Laboratory data

According to lab measurements, Mn3GaC (polycrystal, cubic antiperovskite, antiferromagnetic state, for Mn-Ga, 80 K) has a bond length of 2.735 Å.

In the laboratory, Cs10Ga6Se14 (terminal Se, for Ga-Se) shows a bond length of 2.36 Å.

In the laboratory, Cd3(Co(CN)6)2 (for Cd-N) shows a bond length of 2.25 Å.

In the laboratory, Fe2SiS4 (mean octahedral M-X distance, for Fe-S) shows a bond length of 2.549 Å.

In the laboratory, Ba3In2O5Cl2 (I4/mmm, for In-O) shows a bond length of 2.05 Å.

According to lab measurements, CuS (P63/mmc, covellite, tetrahedral CuS4, fourth bond, for Cu-S) has a bond length of 2.331 Å.

According to lab measurements, CaMgSi2O6 (C2/c, diopside, Mg-O(1) bond, shorter pair, for Mg-O) has a bond length of 2.06 Å.

According to lab measurements, Li2S (Fm-3m, antifluorite, for Li-S) has a bond length of 2.48 Å.

In the laboratory, BaNiO2 (shorter of two Ba-O distances, for Ba-O) shows a bond length of 2.8 Å.

In the laboratory, Mn(OH)2 (CdX2 type, for Mn-O) shows a bond length of 2.196 Å.

According to lab measurements, TmOBr (P4/nmm, PbFCl type, for Tm-O) has a bond length of 2.32 Å.

According to lab measurements, FeSO4(OH)(H2O)2 (Pnma, parabutlerite, shortest S-O, for S-O) has a bond length of 1.44 Å.

In the laboratory, Mn4N (Pm-3m, ε, for Mn-N) shows a bond length of 1.93 Å.

In the laboratory, C (Fd-3m, diamond, for C-C) shows a bond length of 1.545 Å.

In the laboratory, NiZr (amorphous, for Ni-Zr) shows a bond length of 2.73 Å.

According to lab measurements, Th(NO3)4(H2O)5 (to O(1') of one bidentate nitrate, for Th-O) has a bond length of 2.573 Å.

In the laboratory, KH2AlF6(H2O)2 (Pa-3, for Al-F) shows a bond length of 1.811 Å.

According to lab measurements, H2O2 (solid, after thermal correction, for O-H) has a bond length of 1.008 Å.

According to lab measurements, (H3O)Fe3(HPO4)2(H2PO4)6(H2O)4 (C2/c, average, for Fe-O) has a bond length of 1.995 Å.

In the laboratory, Fe3S4 (Fd-3m, powder, greigite, octahedral site, for Fe-S) shows a bond length of 2.464 Å.

In the laboratory, HfSiO4 (I41/amd, hafnon, zircon type, longer 4 of 8 bonds, for Hf-O) shows a bond length of 2.26 Å.

In the laboratory, AlMgBO4 (Pnma, olivine type, T-O(1) bond, shortest in tetrahedron, for B-O) shows a bond length of 1.4387 Å.

In the laboratory, Ir3Ge7 (Ir3Ge7 type, cI40, for Ge-Ge) shows a bond length of 2.725 Å.

According to lab measurements, P3N3Br6 (Pnma, cyclic trimer, orthorhombic, longer of two listed P-N bonds, molecular crystal, for P-N) has a bond length of 1.6 Å.